CrCl3 (E_g = 3.0 eV) is a semiconductor.

The energy gap in CrVO4 amounts to around 2.6 eV.